The bandgap of Na₄SnSe₄ is 2.17 eV.

Ag₂SnSe₃ is a semiconductor whose bandgap is approximately 0.81 eV.

Tin(IV) oxide has a 3.6 eV bandgap.

U₃Cu₃Sn₄ has no bandgap: it is a metal.